formula & method & bond length [Å] \\
\hline
BaS (Fm-3m, rock-salt, for Ba-S) & experiment & 3.175 \\
Rh2O3 (Pbcn, high-pressure orthorhombic, for Rh-O) & experiment & 1.986 \\
Yb (α, cF4, for Yb-Yb, 298 K) & experiment & 3.878 \\
H2O (Pn-3m, ice VII, quenched, at atmospheric pressure, for O-O) & experiment & 2.95 \\